| formula | Young's modulus [GPa], lab-measured |
|---|---|
| Ag (fcc, commercial purity) | 76 |
| Au (polycrystal, 17.5 um diameter wire, fully recrystallized, average of scattered unloading values) | 64 |
| Mo (fibre or wire) | 359 |
| Fe (film, as-deposited sputtered 500 nm film on oxidized Si, some substrate influence) | 200 |